[lab-measured] Mn4Mg(AsO4)2(OH)4(H2O)4 (akrochordite): unit cell = a = 5.7 Å, b = 17.6 Å, c = 6.752 Å
[lab-measured] CsK0.5Ti1.5F6 (Fd-3m, RbNiCrF6 type): unit cell = a = 10.746 Å
[lab-measured] HfSi (FeB type): unit cell = a = 6.89 Å, b = 3.77 Å, c = 5.22 Å
[lab-measured] (NH4)2Mn(SO4)2(H2O)6 (Tutton salt, monoclinic): unit cell = c = 6.253 Å
[lab-measured] HgTe (cubic, 300 K): unit cell = a = 6.457 Å
[lab-measured] Sm2Ni2Ga (Mo2NiB2 type): unit cell = a = 5.411 Å, b = 8.396 Å
[lab-measured] P (black phosphorus, axes in SnS-type setting, a longest): unit cell = a = 10.478 Å, b = 3.314 Å, c = 4.376 Å
[lab-measured] Y (P63/mmc, hcp, along a): unit cell = a = 3.648 Å
[lab-measured] Sr1.6La1.4Mn2O7 (I4/mmm, Ruddlesden-Popper n=2): unit cell = a = 3.868 Å, c = 20.274 Å
[lab-measured] CdSe (P63mc, wurtzite): unit cell = a = 4.298 Å, c = 7.016 Å
[lab-measured] MoSi2 (I4/mmm, C11b): unit cell = a = 3.206 Å, c = 7.846 Å
[lab-measured] KAu(CN)2 (R-3): unit cell = a = 7.303 Å, c = 26.357 Å
[lab-measured] Co (cubic, 568 K): unit cell = a = 3.573 Å
[lab-measured] NiSb (P63/mmc, breithauptite): unit cell = a = 3.926 Å, c = 5.138 Å
[lab-measured] NpSb: unit cell = a = 6.254 Å
[lab-measured] Ni12P5 (Ni12P5 LT, annealed at 850 C, multiphase sample): unit cell = a = 8.65 Å